Experimental results

CaLa2S4 (ceramic, described as glass-ceramic) | experimental | Young's modulus 96 GPa
Al4.5Si1.5O9.75 (Pbam, ceramic, mullite, 0.4% porosity) | experimental | Young's modulus 227.6 GPa
B | experimental | Young's modulus 441 GPa
CoAl2O4 (ceramic, extrapolated to zero porosity, 298 K) | experimental | Young's modulus 285 GPa
MgAl2O4 (Fd-3m, ceramic, spinel, 1573 K) | experimental | Young's modulus 139 GPa
AgBr (Fm-3m, rock salt, along [111]) | experimental | Young's modulus 17.9 GPa
Au5Sn (R3, ζ', diffusion couple) | experimental | Young's modulus 76 GPa
BN (ceramic, hexagonal, hot-pressed, parallel to pressing direction) | experimental | Young's modulus 84 GPa
Si3N4 (ceramic, β, hot isostatically pressed with Y2O3 additions, about 99% dense) | experimental | Young's modulus 293 GPa
Al (fcc, 298 K) | experimental | Young's modulus 70.27 GPa
Cu (polycrystal, hard-drawn wire, along wire axis, mixed [111] and [100] texture) | experimental | Young's modulus 124.11 GPa
Au (wrought) | experimental | Young's modulus 82.7 GPa
Al2O3 (ceramic, 99.6% alumina) | experimental | Young's modulus 366 GPa
Mo (single crystal or bulk) | experimental | Young's modulus 343 GPa
Pt0.826Rh0.174 (10 wt% Rh, 298 K) | experimental | Young's modulus 212.6 GPa
SiO2 (amorphous, fused quartz) | experimental | Young's modulus 77 GPa
Si (film, polysilicon, 1.9 um thick) | experimental | Young's modulus 132 GPa
Mo (fibre, 25 um diameter) | experimental | Young's modulus 364 GPa
Ir | experimental | Young's modulus 548 GPa
C (amorphous, film, tetrahedral amorphous carbon (ta-C), sp3-rich single-layer film, 320 nm thick) | experimental | Young's modulus 393.7 GPa
Co0.5Zn0.5Fe2O4 (polycrystal, sintered, measured density 5.19 g/cm3) | experimental | Young's modulus 164 GPa
HfC (293 K) | experimental | Young's modulus 400 GPa
Al2O3 (ceramic, 99.5% alumina, >99% dense, microwave-annealed 1400 C, 30 mm tile) | experimental | Young's modulus 374.7 GPa
Si3N4 (ceramic, sintered, with sintering aids, average of commercial grades) | experimental | Young's modulus 276 GPa
Pd (film, evaporated film) | experimental | Young's modulus 112 GPa
RbCl (polycrystal, 298 K) | experimental | Young's modulus 19 GPa
Al (298 K) | experimental | Young's modulus 67 GPa
Ir (293 K) | experimental | Young's modulus 538 GPa
MoSi2 (I4/mmm, C11_b) | experimental | Young's modulus 439.7 GPa
SiO2 (amorphous, fused quartz, 298 K) | experimental | Young's modulus 74.1 GPa
Ba0.9Pb0.1TiO3 (ceramic, poled, E1 (E11)) | experimental | Young's modulus 120 GPa
BN (monolayer, hexagonal, average, monolayer nanosheet, in the basal plane) | experimental | Young's modulus 865 GPa